Measured properties

formula & method & ordered moment [μB] \\
\hline
Pb2Sr2TbCu3O8 (at saturation, nonsuperconducting, for Tb) & experiment & 9.1 \\
DyCrO4 (I41/a, powder, scheelite, for Dy, 1.2 K) & experiment & 9.7 \\
NdMn2O5 (helical order, for Nd, 1.5 K) & experiment & 1.1 \\
Y2Fe14B (Fe3 site (8j1), for Fe, 4.2 K) & experiment & 2.4 \\
DyRu2Si2 (for Dy) & experiment & 9.3 \\
ErSi (Cmcm, for Er, 4.2 K) & experiment & 6.2 \\
Fe0.6Ni0.4 (polycrystal, disordered, for Fe, 298 K) & experiment & 2.4 \\
Cr3S4 (monoclinic, for Cr) & experiment & 2.3 \\
PrCrO3 (orthorhombic perovskite, for Pr) & experiment & 0.5 \\
Y2Fe14BN0.317 (P42/mnm, 8j1 site, for Fe, 300 K) & experiment & 2 \\
LaFeO3 (for Fe) & experiment & 4.6 \\
ErFeO3 (orthorhombic perovskite, for Fe) & experiment & 4.6 \\
La0.5Ca0.5MnO3 (Pnma, re-entrant ferromagnetic phase, cooled in 7 T, warmed in 3 T, for Mn, 175 K) & experiment & 3.1 \\
CoCl2 (CdCl2 type, for Co) & experiment & 3.1 \\
Fe2As (P4/nmm, Fe I site, for Fe, 290 K) & experiment & 1.3 \\
FeBO3 (R-3c, for Fe, 77 K) & experiment & 4.7 \\
Tb0.66Y0.34Sb (for Tb, 0 K) & experiment & 7.4 \\
YFe10.2Si1.8 (I4/mmm, powder, ThMn12 type, 8i site, for Fe, along c, 298 K) & experiment & 1.5 \\
MnBi (low-temperature phase (LTP), low temperature, approximate, for Mn) & experiment & 3.8 \\
RbFeSe2 (C2/c, moment perpendicular to chain, for Fe) & experiment & 2.7 \\
Mn2As (powder, tetragonal, Mn(I) site, for Mn) & experiment & 3.7 \\
Fe5Ge3 (P63/mmc, B8_2, 2d site, for Fe, 0 K) & experiment & 1.9 \\